(NH4)4UF8 (at 589 nm, greatest principal value) by measurement -> refractive index 1.464
Te (film, at 720 nm) by measurement -> refractive index 4.5
Al4C3 (at 589 nm, hexagonal, in the basal plane) by measurement -> refractive index 2.7
YFeO3 (at 220-350 GHz, along b, 298 K) by measurement -> refractive index 4.578